formula	Young's modulus (lab-measured) [GPa]
SiC (873 K)	383
Si3N4 (amorphous, film, LPCVD at 850 °C, after 1050 °C anneal)	320
B4C	455
Al (EC grade aluminum)	69